[measured] BaS (Fm-3m, rock salt): unit cell = a = 6.384 Å
[measured] As2O3 (claudetite, 298 K): unit cell = a = 5.339 Å, b = 12.984 Å, c = 4.54 Å